Measured properties

| formula | standard entropy [J/(mol K)], lab-measured |
|---|---|
| Ca4Al2(SO4)(OH)12(H2O)6 (298 K) | 821 |
| TlNO3 (298 K) | 160.7 |
| KNO3 (orthorhombic) | 133 |
| CaS (oldhamite, 298.15 K) | 56.7 |
| KBH4 (298.15 K) | 106.61 |
| VOCl (orthorhombic) | 75 |
| CoCl2 (298 K) | 109.2 |
| Na2TiO3 (cubic, 298 K) | 121.6 |
| Ti2O3 (298 K) | 78.76 |
| Fe3O4 (α, 298 K) | 155.5 |
| As (gray metal, 298 K) | 35 |
| CrO3 (298 K) | 73 |
| K2O (298.15 K) | 94.1 |
| K4Fe(CN)6(H2O)3 (298 K) | 594 |
| HgTe (F-43m, coloradoite, 298 K) | 113 |
| UO3 (monoclinic, 298 K) | 96.11 |
| C (P63/mmc, graphite, 298 K) | 5.686 |
| Al2S3 (298 K) | 116.85 |
| Zn3As2 (298 K) | 168 |
| Zn(OH)2 (β, 298 K) | 81.2 |
| CaSO4(H2O)2 (C2/c, gypsum, 298 K) | 194.1 |
| SrTiO3 (cubic) | 109 |
| KO2 (includes extrapolated entropy below 50 K with assumed spin contribution, 298.15 K) | 122.5 |
| V (Im-3m, bcc, 298 K) | 28 |